Values from experiment

Ca2Ni(PO4)2(H2O)2 (cassidyite) | experimental | unit cell a = 5.71 Å, b = 6.73 Å, c = 5.41 Å
Cu2O (Pn-3m, cuprite) | experimental | unit cell a = 4.27 Å
CoPt (P4/mmm, L1_0, 298 K) | experimental | unit cell a = 3.79 Å, c = 3.67 Å
UO2F2 (R-3m) | experimental | unit cell a = 4.2 Å, c = 15.67 Å
ZnS (P63mc, wurtzite, 298 K) | experimental | unit cell a = 3.82 Å, c = 6.26 Å
K6Al4Si8O25(H2O) (lithosite) | experimental | unit cell a = 15.2 Å, b = 10.23 Å, c = 8.44 Å
Ti3AlC2 | experimental | unit cell a = 3.08 Å, c = 18.58 Å
CeFeAsO0.75H0.25 (P4/nmm, ZrCuSiAs type) | experimental | unit cell a = 3.97 Å, c = 8.61 Å
MnP4O11 (monoclinic P21/c polymorph) | experimental | unit cell a = 5.45 Å, b = 22.41 Å, c = 7.5 Å
Zr6Ni7Al16 (Fm-3m, G phase, Mg6Cu16Si7 type, nominal composition) | experimental | unit cell a = 12.08 Å
TiO2 (brookite) | experimental | unit cell a = 5.46 Å, b = 9.18 Å, c = 5.14 Å
Ca7Si16O38(OH)2 (K-phase) | experimental | unit cell a = 9.7 Å, b = 9.7 Å, c = 12.25 Å
Cu(UO2)2(PO4)2(H2O)12 (I4/mmm, torbernite, synthetic) | experimental | unit cell a = 7.03 Å, c = 20.63 Å
Gd2Co7 (P63/mmc, α, Ce2Ni7 type) | experimental | unit cell a = 5.02 Å, c = 24.19 Å
Ca2Fe10O17 (hexagonal) | experimental | unit cell a = 6.01 Å, c = 24 Å
CeErPbSi2S8 (trigonal) | experimental | unit cell a = 8.92 Å, c = 26.31 Å
Sm (rhombohedral (ABABCBCAC), hexagonal axes, 298 K) | experimental | unit cell a = 3.63 Å, c = 26.21 Å
Cs2Ce(SO4)3(H2O)3 (orthorhombic) | experimental | unit cell a = 9.64 Å, b = 5.5 Å
EuCrO3 (orthorhombic) | experimental | unit cell a = 5.34 Å, b = 5.51 Å, c = 7.62 Å
Cu3FeS4 (tetragonal, chalcopyrite-like, leach residue of bornite) | experimental | unit cell a = 5.26 Å, c = 10.46 Å
InLa3Sn0.5Se7 | experimental | unit cell a = 10.65 Å
MoSi2 (I4/mmm, C11b) | experimental | unit cell a = 3.2 Å
Ca9.4(SiO4)3(SO4)3Cl0.8 (chlorellestadite, hexagonal, CaCl2-deficient) | experimental | unit cell a = 9.56 Å
SrTiO3 | experimental | unit cell a = 3.92 Å